Measurements on Cd0.85Zn0.15Te (F-43m, zincblende, 300 K) yield an electron mobility of 1350 cm²/(V s).

By experiment, one obtains for InGaO3 (amorphous, film, 1e+18 carriers per cm³, approximate, 50% Ga ion content, Hall) an electron mobility of 1 cm²/(V s).

Measurements on ZnO (film, 5e+20 carriers per cm³, Al-doped, 5-6 at%, ion beam sputtered, as-deposited) yield an electron mobility of 12 cm²/(V s).

Measurements on Bi2Te3 (film, 5e+19 carriers per cm³, n-type, compact polycrystalline PLD film, 298 K) yield an electron mobility of 102 cm²/(V s).

By experiment, one obtains for Ga2O3 (C2/m, 9.6e+17 carriers per cm³, β, Cr-doped, n-type, Hall) an electron mobility of 99 cm²/(V s).

Measurements on In2O3 (film, maximum, grown by PA-MBE, Hall, 100 K) yield an electron mobility of 1290 cm²/(V s).

By experiment, one obtains for ZnO (P63mc, film, 8.3e+20 carriers per cm³, wurtzite, heavily Ga-doped, n-type, O2 flow 10 sccm, Hall) an electron mobility of 27 cm²/(V s).

Measurements on CdTe (F-43m, zincblende) yield an electron mobility of 1100 cm²/(V s).

Measurements on ZnO (P63mc, film, 5.6e+17 carriers per cm³, wurtzite, MBE film on c-sapphire, ZnO buffer, n-type, Hall) yield an electron mobility of 73 cm²/(V s).

Measurements on C (Fd-3m, diamond, doping 1e16 cm-3) yield an electron mobility of 1900 cm²/(V s).

Measurements on Ge (low field, without impurity scattering, 300 K) yield an electron mobility of 3790 cm²/(V s).

By experiment, one obtains for GaAs (1.4e+17 carriers per cm³, n-type, Bridgman-grown, mainly silicon contaminated, 300 K) an electron mobility of 4100 cm²/(V s).